Experimental results

| composition | activation energy of diffusion [kcal/mol], measured |
|---|---|
| Fe (polycrystal, for N, 253 to 433 K) | 18.4 |
| Pr (polycrystal, β, for Au, 1073 to 1183 K) | 20.1 |
| Ag0.72Cd0.28 (for Ag, 778 to 1013 K) | 37.25 |
| Zr (Im-3m, polycrystal, β, for V, 1473 to 1673 K) | 57.7 |
| NaAlSi3O8 (albite, Ab 98.6 composition, for O) | 37 |
| Ni0.9917Cr0.0083 (for C, 773 to 1073 K) | 34 |
| Nb0.9U0.1 (polycrystal, for Nb, 1973 to 2173 K) | 100.6 |
| Fe (γ, interdiffusion, 0.6-4.6 at.% As, for As) | 58.9 |
| GeO2 (amorphous, vitreous, for He) | 8 |
| Nb (apparent, interdiffusion at pure Nb limit, approximate, for Zr, 1718 to 1963 K) | 95 |
| Ag (trace Sb, for Sb) | 39.4 |
| Ni (for H, 653 to 1263 K) | 8.1 |
| Fe (polycrystal, δ, for Fe, 1701 to 1765 K) | 57.5 |
| Al2O3 (polycrystal, self-diffusion, for O, 1673 to 2073 K) | 110 |
| Ti (polycrystal, β, for Pu, 1173 to 1373 K) | 15.3 |
| ThO2 (Fm-3m, fluorite, approximate, stoichiometric, volume diffusion, for Th) | 150 |